Laboratory data

- Cu (for Zn, 873 to 1323 K): diffusion prefactor D0 (experimental) 0.34 cm²/s
- ZnS (P63mc, wurtzite, for Zn, 1198 to 1213 K): diffusion prefactor D0 (experimental) 0.0003 cm²/s
- Pb (Fm-3m, fcc, bulk self-diffusion, for Pb): diffusion prefactor D0 (experimental) 1.4 cm²/s
- Ni0.53Sb0.47 (γ, for Sb, along c, 1150 to 1373 K): diffusion prefactor D0 (experimental) 7.3 cm²/s
- U (Im-3m, γ (bcc), high-temperature linear part of Arrhenius plot, for Au): diffusion prefactor D0 (experimental) 0.0205 cm²/s
- Si (relaxed, for As, 1155 to 1393 K): diffusion prefactor D0 (experimental) 4.3 cm²/s
- Fe (Fm-3m, γ, at 1.0 wt% C, steels with minor impurities, for C, 1023 to 1523 K): diffusion prefactor D0 (experimental) 0.185 cm²/s
- CsCl (for Cl, 760 to 880 K): diffusion prefactor D0 (experimental) 0.7 cm²/s